composition	Néel temperature (lab-measured) [K]
LaMn7O12 (AA'3B4O12 perovskite, A'-site Mn ordering)	21
Sm (α (rhombohedral), cubic sites)	14
Fe0.92O	198
Rb2NiCl4(H2O)2	4.65
ZnFe2O4 (Fd-3m, normal spinel, bulk, approximate)	10
Mn (Fm-3m, fcc (γ), approximate experimental value)	540
BiFeO3 (R3c, rhombohedrally distorted perovskite, bulk, approximate)	643
CuSe2O5	17
CaCoO3 (Pnma, orthorhombic perovskite)	95
MnNb2O6 (Pbcn, columbite)	4.3
Er0.5Dy0.5 (basal plane helix)	140
Na0.7FePO4 (Pnma, powder, olivine)	66
Mn (α, commensurate order)	100
MnCl2(H2O)4	1.6
Mn3O(SeO3)3 (C2/m, powder, lower of two antiferromagnetic transitions)	4.5
PrNiO3 (film, on cooling, approximate, thin film on substrate)	90